Q: What superconducting temperature has been measured for Mo3(Se0.9Te0.1)4 (Mo3Se4 type, upper end of transition width, zero pressure)?
A: 6.2 K.

Q: What superconducting temperature has been measured for Bi2Sr2Ca2Cu3O10 (oxygen excess delta)?
A: 113 K.

Q: What superconducting temperature has been measured for Ba2YCu3O7 (Pmmm, powder, orthorhombic)?
A: 89 K.

Task: give the experimental result for HfN.
Answer: superconducting temperature 6.6 K